Laboratory data

Experiment gives Al (standard conditions) a density of 2.71 g/cm³.

Experiment gives MnS (α) a density of 4.056 g/cm³.

Experiment gives Ba(Sc0.5Os0.5)O3 (perovskite-type) a density of 7.426 g/cm³.

Experiment gives Mg5.53Fe1.47Si8O22(OH)2 (Pnma, anthophyllite, from X-ray cell) a density of 3.111 g/cm³.

Experiments find that Ca4Al6O12SO4 (Pcc2, ye'elimite) has a density of 2.605 g/cm³.

Experiments find that As (293 K) has a density of 5.781 g/cm³.

Experiments find that Co3(AsO4)2(H2O)8 (C2/m, erythrite) has a density of 3.09 g/cm³.

Experiment gives Rh5Ge3 (experimental, not X-ray) a density of 10.6 g/cm³.

Experiment gives Cu2Pb5(SO4)3(CO3)(OH)6 (Pmn21, caledonite, measured specific gravity) a density of 5.76 g/cm³.

Experiment gives FeSO4(H2O)7 (287.55 K) a density of 1.8988 g/cm³.

Experiments find that Mn3O4 (tetragonal) has a density of 4.86 g/cm³.

Experiments find that MoB2 (hexagonal, theoretical density) has a density of 7.78 g/cm³.

Experiment gives NaAl2Si3AlO10(OH)2 (paragonite, specific gravity) a density of 2.85 g/cm³.

Experiment gives Ca3Fe2(SiO4)3 (garnet, demantoid) a density of 3.85 g/cm³.

Experiment gives OsSi (P213, FeSi type) a density of 13.71 g/cm³.

Experiments find that RbAg4I5 (cubic) has a density of 5.38 g/cm³.

Experiment gives ZnS (cubic, 298 K) a density of 4.09 g/cm³.

Experiment gives Mg (polycrystal, hot extruded, 0.02% porosity) a density of 1.7397 g/cm³.

Experiment gives K2SO4 (arcanite, orthorhombic) a density of 2.67 g/cm³.

Experiment gives K2PtBr6 (Fm-3m, J1_1 type) a density of 4.57 g/cm³.

Experiment gives NaIO4(H2O)3 (291 K) a density of 3.219 g/cm³.

Experiment gives CaF2 (Yb-doped) a density of 3.18 g/cm³.

Experiment gives Cu (1173 K) a density of 8.62 g/cm³.

Experiments find that Rb3TiF7 has a density of 3.63 g/cm³.